Measured properties

composition, source, formation enthalpy [kJ/mol]
LiF (298 K), measured, -611.9
Ba2SrNpO6 (298.15 K), measured, -3122.5
"MgSiO3 (clinoenstatite, 298.15 K)", measured, -1548.9
La2S3 (orthorhombic), measured, -1287
TiO (298 K), measured, -520
"Eu2O3 (B, 298 K)", measured, -1726.6
"B2O3 (crystalline, 298 K)", measured, -1281
"MnCO3 (rhodochrosite, 298 K)", measured, -894.7
"Fe2SiO4 (Pnma, fayalite, 298 K)", measured, -1478
MgH2, measured, -74.48
"VO (Fm-3m, NaCl type)", measured, -420
"Eu2O3 (C, 298 K)", measured, -1734.6